Values from experiment

In the laboratory, AuSn2 (Pbca, interfacial layer) shows a Young's modulus of 103 GPa.